Reported measurements

Measurements on YBa2Cu3O6.73 yield a superconducting temperature of 69 K.